Values from experiment

formula & method & bulk modulus [GPa] \\
\hline
SiH4 (P21/c, polycrystal, silane IV, monoclinic, high-pressure phase, extrapolated to zero pressure from 12.6-23.5 GPa, K0' fixed at 4, 298 K) & experiment & 7.3 \\